Researchers measured AgInS2 (I-42d, chalcopyrite) and found that its melting point is 850 °C.
When Mg2P2O7 (monoclinic) is measured, the melting point is 1380 °C.
Researchers measured CuGdPbS3 (incongruent) and found that its melting point is 1220 °C.
Researchers measured SrI2 (Pbca, SrI2-I, orthorhombic Pbca, first heating cycle, initially hydrated material) and found that its melting point is 535 °C.
When Cu2CdSnS4 (incongruent) is measured, the melting point is 920 °C.
When YAlO3 (Pnma) is measured, the melting point is 1850 °C.
When K2S4 is measured, the melting point is 145 °C.
When P4S3 is measured, the melting point is 167 °C.
Researchers measured ZrO2 (cubic) and found that its melting point is 2680 °C.
Researchers measured Bi24B2O39 (sillenite) and found that its melting point is 628 °C.
Researchers measured Ta5Si3 (approximate) and found that its melting point is 2500 °C.
Researchers measured K3GdCl6 (β, congruent) and found that its melting point is 825 °C.
When Pd3As (congruent) is measured, the melting point is 834 °C.
When Hg(NH3)2Br2 is measured, the melting point is 180 °C.
When Mg2Gd (Fd-3m, Cu2Mg type, incongruent, peritectic) is measured, the melting point is 755 °C.
Researchers measured AlB12 (approximate) and found that its melting point is 2200 °C.
When Ag0.95Pd0.05 (solidus) is measured, the melting point is 965 °C.
When HfN (cubic) is measured, the melting point is 3300 °C.
When KPO3 (hexametaphosphate) is measured, the melting point is 810 °C.
Researchers measured Pd5P (incongruent (peritectic)) and found that its melting point is 807 °C.
When Mg2Sn (complex cubic, congruent) is measured, the melting point is 783 °C.
Researchers measured Ag (IPTS-68 temperature scale) and found that its melting point is 962 °C.
When B4C (R-3m) is measured, the melting point is 2400 °C.
When Si is measured, the melting point is 1410 °C.